Laboratory data

compound	formation enthalpy (measured) [kJ/mol]
Na2SeO4 (rhombic, 298 K)	-1101
AgIO3	-171.21